Measured properties

composition & method & density [g/cm³] \\
\hline
Ca2Al2SiO7 (gehlenite, tetragonal) & experiment & 3.04 \\
Ca2BAsO4(OH)4 (cahnite) & experiment & 3.16 \\
Ni4Zr & experiment & 8.4 \\
Se (red) & experiment & 4.26 \\
CsTh2(PO4)3 (Cc, monoclinic) & experiment & 6.014 \\
Zn0.6Cu0.4Cr0.5Gd0.08Fe1.42O4 (Fd-3m, powder, cubic spinel, X-ray density) & experiment & 5.51 \\
Tb (hexagonal, 293 K) & experiment & 8.27 \\
Na3AlSiTe4 & experiment & 3.99 \\
Pb2O(OH)2 & experiment & 7.592 \\
SiO2 (amorphous, film, fused silica, 296 K) & experiment & 2.15 \\
Cr (293 K) & experiment & 7.196 \\
Cd (wrought, 298 K) & experiment & 8.67 \\
GdAlO3 (perovskite, theoretical full density) & experiment & 7.4 \\
MgSO4(H2O)6 (C2/c, hexahydrite, 298 K) & experiment & 1.7232 \\
CoF3 (R32) & experiment & 3.89 \\
SiO2 (P63/mmc, high (β) tridymite, high-temperature polymorph) & experiment & 2.17 \\
MnAl2O4 (Fd-3m, spinel, X-ray density from cell) & experiment & 4.077 \\
AsS (realgar) & experiment & 3.58 \\
SO3 (195 K) & experiment & 2.285 \\
CsBa2I5 & experiment & 4.8 \\
ThO2 (Fm-3m, fluorite, theoretical (X-ray) density, 298 K) & experiment & 10.002 \\
NaBrO3 (293 K) & experiment & 3.2 \\
Zn3PI3 (disordered defect zincblende) & experiment & 4.87 \\
Zr2Si (I4/mcm, C16, calculated from X-ray cell) & experiment & 5.96 \\
UO2(NO3)2(H2O)6 (orthorhombic, 298 K) & experiment & 2.81 \\
HgO & experiment & 11.3 \\
NaCl0.37Br0.63 (Fm-3m, rock salt, X-ray density, 300 K) & experiment & 2.883 \\
Ge2Bi2Te5 (trigonal, from X-ray cell) & experiment & 7.244 \\
ZrB2 & experiment & 6 \\
SbF3 (Ama2, X-ray density) & experiment & 4.42 \\
Ho2O3 (cubic) & experiment & 8.41 \\
ZnGa2Te4 (defect chalcopyrite, structure assignment uncertain) & experiment & 5.67 \\